{"formula": "Ca2SiO4 (at 589 nm, biaxial positive form, middle principal value)", "source": "experimental", "refractive index": 1.728}
{"formula": "AgCl0.25Br0.75 (at 10600 nm, cubic)", "source": "experimental", "refractive index": 2.21}
{"formula": "Ba2Al4Si6O20(H2O)8 (P21212, at 589 nm, edingtonite, least principal value)", "source": "experimental", "refractive index": 1.541}
{"formula": "TiO2 (film, at 633 nm)", "source": "experimental", "refractive index": 2.3}
{"formula": "C0.6H0.4 (amorphous, film, a-C:H, rf-PECVD)", "source": "experimental", "refractive index": 1.93}
{"formula": "BaZnF4 (at 1060 nm, along b)", "source": "experimental", "refractive index": 1.49}
{"formula": "Na2SiO3(H2O)9 (Ibca, at 589 nm, orthorhombic, greatest principal value)", "source": "experimental", "refractive index": 1.46}
{"formula": "KAlSi3O8 (at 589 nm, microcline)", "source": "experimental", "refractive index": 1.5}